{"formula": "NpSb2 (237Np, against NpAl2, for Np, 4.2 K)", "source": "measured", "isomer shift [mm/s]": 18}
{"formula": "Eu0.6Gd0.4Se (151Eu, Eu2+, against Eu2O3, for Eu, 298 K)", "source": "measured", "isomer shift [mm/s]": -12}
{"formula": "Fe3O4 (against Fe metal; B site, Fe(II,III), for Fe, 298 K)", "source": "measured", "isomer shift [mm/s]": 0.67}
{"formula": "Pr2Fe17 (9d site, relative to room-temperature alpha-Fe, for Fe, 85 K)", "source": "measured", "isomer shift [mm/s]": -0.095}
{"formula": "UTeO5 (against Cu(I) source at 80 K, for Te, 80 K)", "source": "measured", "isomer shift [mm/s]": 0.63}
{"formula": "Nb (dilute 181Ta impurity in host metal (181W source), relative to Ta metal absorber, for Ta, 298 K)", "source": "measured", "isomer shift [mm/s]": -15}
{"formula": "Pt60Ni15P25 (amorphous, relative to Pt metal, for Pt)", "source": "measured", "isomer shift [mm/s]": -0.26}
{"formula": "DyMn2 (relative to Dy2O3, measured above 4.2 K, for Dy)", "source": "measured", "isomer shift [mm/s]": 1.6}
{"formula": "Y2.9Ca0.2Fe4.9Sb0.1O12 (garnet, relative to BaSn(Sb)O3 at 100 K, for Sb, 100 K)", "source": "measured", "isomer shift [mm/s]": -0.1}
{"formula": "Mg0.9Fe0.1Al3BSiO9 (grandidierite, relative to Fe; Fe3+, for Fe, 298 K)", "source": "measured", "isomer shift [mm/s]": 0.33}
{"formula": "FeSn0.01Sb1.99 (relative to alpha-Fe, for Fe, 300 K)", "source": "measured", "isomer shift [mm/s]": 0.44}
{"formula": "EuSO4 (151Eu, Eu2+, against Eu2O3, for Eu, 298 K)", "source": "measured", "isomer shift [mm/s]": -15}
{"formula": "Fe2O3 (relative to iron metal at room temperature, for Fe, 77 K)", "source": "measured", "isomer shift [mm/s]": 0.5}
{"formula": "FeCl2 (relative to stainless steel, octahedral Fe2+, includes second-order Doppler shift, for Fe)", "source": "measured", "isomer shift [mm/s]": 1.2}
{"formula": "Pb (dilute 119Sn impurity in host metal, relative to alpha-Sn, for Sn, 298 K)", "source": "measured", "isomer shift [mm/s]": 1.2}
{"formula": "SnCl2(H2O)2 (relative to SnO2, for Sn)", "source": "measured", "isomer shift [mm/s]": 3.7}
{"formula": "Zn (dilute Au impurity in host (197Pt-doped), relative to Au metal, for Au, 4.2 K)", "source": "measured", "isomer shift [mm/s]": 3.4}
{"formula": "Sn0.33TaS2 (relative to beta-Sn, for Sn)", "source": "measured", "isomer shift [mm/s]": 1.2}
{"formula": "SnTe (relative to I-125 in Cu source, for Te)", "source": "measured", "isomer shift [mm/s]": 0.28}
{"formula": "Li2.44Ti2.83Fe0.13O7 (Pnma, ramsdellite, vs alpha-Fe; octahedral Fe(II), 80% subspectrum; electrochemically lithiated, for Fe)", "source": "measured", "isomer shift [mm/s]": 0.99}
{"formula": "NH4SnCl3(H2O) (relative to BaSnO3 source at room temperature, for Sn, 80 K)", "source": "measured", "isomer shift [mm/s]": 3.5}
{"formula": "FeNb0.6W0.4O4 (Fe3+ doublet, relative to Rh matrix, for Fe, 180 K)", "source": "measured", "isomer shift [mm/s]": 0.36}
{"formula": "AuHo (against Pt source; phase with no quadrupole splitting listed, for Au, 4.2 K)", "source": "measured", "isomer shift [mm/s]": 7}
{"formula": "(Y0.70Ca0.30)Sr2Cu2.78Fe0.01(PO4)0.21O6.16 (Pmmm, polycrystal, vs metallic Fe at RT; species F, fivefold pyramidal Cu(2) site, for Fe, 298 K)", "source": "measured", "isomer shift [mm/s]": 0.23}
{"formula": "SnF4 (relative to α-Sn, for Sn)", "source": "measured", "isomer shift [mm/s]": -2.5}
{"formula": "Cu2MnSnS4 (relative to SnO2, for Sn, 298 K)", "source": "measured", "isomer shift [mm/s]": 1.4}
{"formula": "Cu2Fe0.9Zn0.1SnS4 (stannite, against SnO2; tetrahedral Sn4+, for Sn, 298 K)", "source": "measured", "isomer shift [mm/s]": 1.4}
{"formula": "KAl3Si3O10(OH)2 (muscovite, relative to metallic iron; Fe3+ impurity, cis octahedral site, for Fe, 298 K)", "source": "measured", "isomer shift [mm/s]": 0.37}
{"formula": "SnO (relative to CaSnO3 at 300 K, for Sn, 298 K)", "source": "measured", "isomer shift [mm/s]": 2.7}
{"formula": "KIO3 (129I, relative to ZnTe, for I, 80 K)", "source": "measured", "isomer shift [mm/s]": 1.6}
{"formula": "CaSnO3 (119Sn, against BaSnO3 at 300 K, for Sn)", "source": "measured", "isomer shift [mm/s]": 0}
{"formula": "Fe3O4 (Fd-3m, powder, magnetite, against α-Fe at 298 K; site B, possibly non-stoichiometric, for Fe, 298 K)", "source": "measured", "isomer shift [mm/s]": 0.67}